Laboratory data

Al(OH)3 (hydrargillite, principal expansion coefficient, along principal axis 2) by measurement -> linear thermal expansion coefficient 11 10⁻⁶/K